formula, source, unit cell
"Mg24Y5 (I-43m, cubic, phase in as-cast multiphase Mg-Ca-Mn-Zr-Y alloy)", measured, a = 11.25 Å
"CeMnO3 (orthorhombic perovskite, 298 K)", measured, "a = 5.537 Å, b = 5.557 Å, c = 7.812 Å"